Reported measurements

| composition | saturation magnetostriction [10⁻⁶], experimental |
|---|---|
| MnFe2O4 (along [111], 150 K) | 15 |
| Co0.8Fe2.2O4 (spinel, along [100], 293 K) | -590 |
| MnFe2O4 (along [100], 150 K) | -35 |
| Fe76Al24 | 40 |
| Y3Fe4.8Ga0.2O12 (along [111], 300 K) | -2.1 |
| Fe83Ga17 (Im-3m, polycrystal, A2 (bcc), as-cast, strain parallel to field, at 399 kA/m, 298 K) | 49 |
| Fe0.876Si0.124 (polycrystal, 6.65 wt% Si sheet) | 0.2 |
| Fe80Ga20 (polycrystal, <001>-textured rod, along rod axis, maximum over compressive prestress, grown at 22.5 mm/h) | 228 |
| Y3Fe4.25Al0.75O12 (garnet, along [111], 300 K) | -2 |
| Tb3Fe5O12 (Ia-3d, garnet, along [100], 298 K) | -3.3 |
| (MnO)57(Fe2O3)43 (nominal oxide composition, along [100], 300 K) | -43 |
| Fe0.513Co0.487 (along [100]) | 134 |
| Fe80P16B1C3 (amorphous) | 30 |
| Fe72.5Ga27.5 (polycrystal, directionally grown, near [100] texture) | 271 |
| Ni0.77Fe0.23 (78% Ni, taken as weight percent, slowly cooled, along [100], 298 K) | 13 |
| Fe (along [111], 298 K) | -21 |
| Co96Zr4 (amorphous, film) | 2 |
| Fe80Cr2P12C6 (amorphous, melt-quenched ribbon, 298 K) | 25 |
| Fe3O4 (spinel, along [110]) | 57 |
| Fe (Im-3m, bcc, along [100]) | 21 |
| Fe2.69Ti0.31O4 (titanomagnetite, along [111], 290 K) | 104 |
| Ni (fcc, 298 K) | -34 |
| Ti0.18Fe2.82O4 (along [111], 293 K) | 109 |
| Ni (fcc, along [111]) | -26 |